FeF2 (two shorter bonds, for Fe-F) by measurement -> bond length 1.99 Å
Ge2Sb2Te5 (amorphous, for Sb-Te) by measurement -> bond length 2.85 Å
CrSi2 (P6222, CrSi2 type, for Si-Si) by measurement -> bond length 2.48 Å
BaZrO3 (Pm-3m, perovskite, for Ba-O) by measurement -> bond length 2.95 Å
SiO2 (P6222, β, for Si-O) by measurement -> bond length 1.6191 Å
Ag (Fm-3m, fcc, listed as at melting point, for Ag-Ag) by measurement -> bond length 2.89 Å
Fe (α, bcc, for Fe-Fe, 293 K) by measurement -> bond length 2.4823 Å
W (Im-3m, bcc, for W-W, 298 K) by measurement -> bond length 2.73 Å